Experimental results

Task: give the experimental result for MnTiO3 (R-3, pyrophanite, ilmenite type, 298 K).
Answer: density 4.605 g/cm³